Reported measurements

NbB (TaB type) was studied experimentally, and its density equals 7.6 g/cm³.
Np (β, tetragonal, 586 K) was studied experimentally, and its density equals 19.36 g/cm³.
As measured, NaBePO4 (beryllonite, 298 K) is found to have a density of 2.81 g/cm³.
BiClO (288 K) was studied experimentally, and its density equals 7.72 g/cm³.
Ne (solid, solid state) was studied experimentally, and its density equals 1.44 g/cm³.
Fe3C (Pnma, cohenite, calculated from X-ray cell) was studied experimentally, and its density equals 7.68 g/cm³.
As measured, ThCl4 (288 to 298 K) is found to have a density of 4.59 g/cm³.
Ag3SbS3 (pyrargyrite, printed as specific gravity) was studied experimentally, and its density equals 5.85 g/cm³.
As measured, BiSeI (Pnma, 298 K) is found to have a density of 7.16 g/cm³.
As measured, Ta6I14 is found to have a density of 6.85 g/cm³.
As measured, LiH is found to have a density of 0.77 g/cm³.
PbZnSiO4 (larsenite) was studied experimentally, and its density equals 5.9 g/cm³.